{"formula": "K2Mg5Si12O30 (hexagonal)", "source": "experimental", "melting point [°C]": 1170}
{"formula": "TbBr3 (hexagonal)", "source": "experimental", "melting point [°C]": 830}
{"formula": "CS2", "source": "experimental", "melting point [°C]": -112}
{"formula": "Bi2O3 (monoclinic)", "source": "experimental", "melting point [°C]": 825}
{"formula": "VN (Fm-3m, NaCl type)", "source": "experimental", "melting point [°C]": 2350}
{"formula": "CoS2 (cattierite, cubic, incongruent, approximate)", "source": "experimental", "melting point [°C]": 950}
{"formula": "MoSi2 (I4/mmm, C11_b)", "source": "experimental", "melting point [°C]": 2020}
{"formula": "Dy", "source": "experimental", "melting point [°C]": 1410}